Ca3MgSi2O8 | lab-measured | melting point 1574 °C